Experimental results

Cd (γ, standard enthalpy of atomization, not 0 K) by measurement -> cohesive energy 112.01 kJ/mol